Ti0.95Hf0.05NiSn0.99Sb0.01 (polycrystal, 4e+20 carriers per cm³, half-Heusler, density-of-states, derived from Seebeck coefficient and carrier density, Sb-doped, minor Ti6Sn5 and Sn phases, 298 K) by measurement -> electron mass 3.9 m_e